[experimental] K2S2O7 (monoclinic): unit cell = a = 12.35 Å, b = 7.31 Å, c = 7.27 Å
[experimental] Pb(Zn0.33Nb0.67)O3 (perovskite): unit cell = a = 4.04 Å
[experimental] Pb(Fe0.5Ta0.5)O3 (perovskite): unit cell = a = 4.011 Å
[experimental] Fe2SiO4 (Fd-3m, spinel): unit cell = a = 8.235 Å
[experimental] Na8Si4Te10 (monoclinic): unit cell = a = 14.073 Å, b = 12.842 Å, c = 14.882 Å
[experimental] ZnTe (cubic): unit cell = a = 6.1 Å
[experimental] NdPdTl (P-62m, Fe2P type): unit cell = a = 7.812 Å, c = 3.903 Å
[experimental] ThFe4As12 (Im-3, filled skutterudite): unit cell = a = 8.297 Å
[experimental] Ce0.66Er2.34Ge1.28S7 (hexagonal): unit cell = a = 9.739 Å, c = 5.87 Å
[experimental] Pd2Ga0.4P0.6 (hexagonal): unit cell = a = 6.578 Å, c = 3.409 Å
[experimental] La0.6Sr0.4MnO3 (R-3c, powder, rhombohedral perovskite): unit cell = a = 5.495 Å, c = 13.378 Å
[experimental] Ba2YCu3O7 (powder, orthorhombic, 298 K): unit cell = a = 3.82 Å, b = 3.885 Å, c = 11.676 Å